Laboratory data

composition	Debye temperature (experimental) [K]
Gd (elastic, 0 K)	184
Bi (mostly from low-temperature calorimetry)	119
Sb2S3 (Pnma, orthorhombic)	310
Nd0.1Co4Sb12 (skutterudite, nominal composition, measured void occupancy 3.2%, calorimetric)	294
Zn (low-temperature limit, approximate)	327
La (calorimetric)	150
Ca (fcc, moderate-temperature value)	230
C (Fd-3m, diamond, mean value fitted over the temperature range, calorimetric, 30 to 1169 K)	1860
Cu (Grüneisen formula compared with measured resistivity, resistivity)	344
Cd (representative value)	160
Fe (from data near half the Debye temperature, calorimetric)	460
K2.8Li1.55Nb5.11O15 (Hill average from single-crystal elastic constants, elastic, 298 K)	534.8
Co (from low-temperature T^3 term, calorimetric)	443
Cu (derived from average elastic wave velocity, elastic)	335
Hg (solid, limit T to 0 K, calorimetric)	72
TmTe (Fm-3m, NaCl structure, from measured elastic constants, elastic)	193
Fe (mean value fitted over the temperature range, calorimetric, 32 to 95 K)	453
Zn (elastic)	324
Zr (fitted where Cv is about half the Dulong-Petit value, calorimetric)	250
Ti0.75Mo0.25 (β, calorimetric)	320
Cd (fit over the temperature range, calorimetric, 50 to 380 K)	168
Bi2Te3 (near 0 K, from T^3 law, calorimetric)	155
PbTe (Fm-3m, rock salt)	180
Mg44.1Zn41.0Al14.9 (icosahedral quasicrystal (Bergman-type), calorimetric)	310
Tc (hcp, calorimetric, 298 K)	422
Al2O3 (298 K)	1032
Ag (Debye function fitted to specific heat over a wide temperature range, calorimetric)	215
Li (calorimetric)	430
B	1480
H2 (solid, para-hydrogen, from heat capacity at T near half the Debye temperature, calorimetric)	115
Fe (from heat capacity near half the Debye temperature, calorimetric)	460
CdTe	160